Researchers measured Mn3Cu0.6Nb0.15Ge0.25N (polycrystal, antiperovskite, maximum magnitude, in negative expansion range, 165 to 210 K) and found that its linear thermal expansion coefficient is -19.5 10⁻⁶/K.
Researchers measured V (1200 K) and found that its linear thermal expansion coefficient is 12.7 10⁻⁶/K.
When CaFeSn(PO4)3 (powder, NZP type, along c, 298 to 1073 K) is measured, the linear thermal expansion coefficient is 6.57 10⁻⁶/K.
When SiC (ceramic, hot-pressed with about 2 wt% BeO, 298 to 673 K) is measured, the linear thermal expansion coefficient is 3.7 10⁻⁶/K.
When W (500 K) is measured, the linear thermal expansion coefficient is 4.6 10⁻⁶/K.
Researchers measured TeO2 (P41212, paratellurite, along a, 293 K) and found that its linear thermal expansion coefficient is 17.7 10⁻⁶/K.
Researchers measured Co (cubic, 298 K) and found that its linear thermal expansion coefficient is 12.3 10⁻⁶/K.
Researchers measured Th (α, 298 to 1273 K) and found that its linear thermal expansion coefficient is 12.5 10⁻⁶/K.